composition, source, unit cell
"RbCd(NO2)3 (Pm-3m, perovskite)", experimental, a = 5.38 Å